Measured properties

When MgO (liquid metal, no Ti added, with Cu, 1423 K) is measured, the work of adhesion is 0.42 J/m².
Researchers measured NaCl (with Al) and found that its work of adhesion is 0.33 J/m².
Researchers measured Al2O3 (R-3c, (0001) face, α, liquid metal, with Ni) and found that its work of adhesion is 1.6 J/m².
Researchers measured Cr2O3 (liquid metal, with Fe, 1823 K) and found that its work of adhesion is 1.4 J/m².
Researchers measured C (graphite, liquid metal, with Pb, 1073 K) and found that its work of adhesion is 0.1 J/m².
When B4C (liquid metal, with Ni, 1773 K) is measured, the work of adhesion is 1.8 J/m².
When SiC (liquid silicon, with Si, 1753 K) is measured, the work of adhesion is 1.3 J/m².
Researchers measured C (diamond, liquid metal, with Mn, 1518 K) and found that its work of adhesion is 2.9 J/m².
Researchers measured C (diamond, liquid metal, with Sb) and found that its work of adhesion is 0.18 J/m².
Researchers measured ThO2 (liquid metal, hydrogen atmosphere, with Fe) and found that its work of adhesion is 0.9 J/m².